Experimental results

[measured] CaCO3 (2s, C1s at 285.0 eV, for Ca): core-level binding energy = 439.1 eV